Reported measurements

| compound | melting point [K], experimental |
|---|---|
| CuZn | 1175 |
| Pb (bulk) | 601 |
| SbCl5 (hexagonal) | 276 |
| GeS2 (α (high-temperature form), congruent) | 1123 |
| TlI | 714.85 |
| KI | 957 |
| CaF2 | 1691 |
| W (Im-3m, bcc) | 3636 |
| CeO2 (reported values vary widely) | 2614 |
| NbC | 3775 |
| Na | 370.95 |
| CdLi (fcc) | 822 |
| Al2O3 | 2325 |
| KH3(SeO3)2 (approximate) | 350 |
| Se (gray (γ), hexagonal) | 494 |
| HfC (face-centered cubic, congruent, maximum at carbon-deficient composition) | 4203 |
| Mn2SiO4 (orthorhombic) | 1620 |
| B4C | 2720 |
| SnSe2 (P-3m1, trigonal) | 923 |
| InP (β) | 1328 |
| H2 (solid, normal hydrogen) | 14 |
| LiClO3 | 400.6 |
| TaB2 (solid-liquid boundary of heat capacity table) | 3373 |
| As2O3 (Fd-3m, arsenolite) | 551 |